Values from experiment

Task: give the experimental result for Al2SiO5 (P-1, at 589 nm, kyanite, least principal value).
Answer: refractive index 1.715

Task: give the experimental result for C (Fd-3m, at 546 nm, diamond).
Answer: refractive index 2.421

Task: give the experimental result for Al6(BO3)5F3 (at 589 nm, jeremejevite, mean index).
Answer: refractive index 1.64

Task: give the experimental result for LiB3O5 (Pna21, at 404.7 nm, least principal value).
Answer: refractive index 1.5907

Task: give the experimental result for CaF2 (Fm-3m, at 9429 nm, fluorite, 291 K).
Answer: refractive index 1.3161

Q: What refractive index has been measured for CaFeSiO4 (at 589 nm, olivine, least principal value)?
A: 1.696.

Q: What refractive index has been measured for Al2Si2O5(OH)4 (at 589 nm, kaolinite, middle principal value)?
A: 1.563.

Q: What refractive index has been measured for Zn4Si2O7(OH)2(H2O) (Imm2, at 589 nm, hemimorphite, greatest principal value)?
A: 1.636.

Task: give the experimental result for Ca(UO2)2(VO4)2(H2O)9 (at 589 nm, tyuyamunite, least principal value).
Answer: refractive index 1.72

Task: give the experimental result for CaTiZr3O9 (at 589 nm, calzirtite, tetragonal).
Answer: refractive index 2.23

Task: give the experimental result for TlAl(SO4)2(H2O)12 (at 589 nm, alum).
Answer: refractive index 1.4975

Q: What refractive index has been measured for SiO2 (amorphous, film, at 633 nm)?
A: 1.46.

Task: give the experimental result for Co(NH3)5Cl3 (greatest principal value).
Answer: refractive index 1.711

Task: give the experimental result for YVO4 (at 1064 nm, in the basal plane, 300 K).
Answer: refractive index 1.958

Q: What refractive index has been measured for Ca2BeSi2O7 (at 589 nm, middle principal value)?
A: 1.672.

Task: give the experimental result for Pb5(AsO4)3Cl (P63/m, at 589 nm, mimetite, in the basal plane).
Answer: refractive index 2.147

Q: What refractive index has been measured for Pd2Si (at 193.7 nm, hexagonal, in the basal plane)?
A: 1.145.

Q: What refractive index has been measured for TlBr (at 9980 nm, 318 K)?
A: 2.338.

Q: What refractive index has been measured for HfSe2 (at 589 nm, only one index listed)?
A: 2.84.

Task: give the experimental result for LiIO3 (at 1064 nm, in the basal plane).
Answer: refractive index 1.857

Q: What refractive index has been measured for K2Cu(SO4)2(H2O)6 (at 656 nm, middle principal value)?
A: 1.4838.

Task: give the experimental result for Li(N2H5)SO4 (at 546 nm, along c, 298 K).
Answer: refractive index 1.5416

Q: What refractive index has been measured for Mg2B12O20(H2O)15 (R-3c, at 589 nm, macallisterite, along c)?
A: 1.459.

Q: What refractive index has been measured for K2Fe(SO4)2(H2O)6 (at 589 nm, least principal value)?
A: 1.4759.

Task: give the experimental result for ZnO (at 450 nm, hexagonal, 6mm, along c).
Answer: refractive index 2.123

Q: What refractive index has been measured for Ba5(AsO4)3Cl (at 589 nm, in the basal plane)?
A: 1.88.

Q: What refractive index has been measured for Be2SiO4 (at 589 nm, phenacite, single listed index)?
A: 1.654.

Task: give the experimental result for Rb2Fe(SO4)2(H2O)6 (at 431 nm, least principal value).
Answer: refractive index 1.4917

Q: What refractive index has been measured for BN (film, CVD, stoichiometric)?
A: 1.72.

Q: What refractive index has been measured for Ba2NaNb5O15 (at 1064 nm, along a)?
A: 2.2567.

Q: What refractive index has been measured for Ca3Fe2(SiO4)3 (Ia-3d, at 589 nm, andradite garnet, demantoid variety)?
A: 1.888.

Q: What refractive index has been measured for CaF2 (at 3800 nm)?
A: 1.411.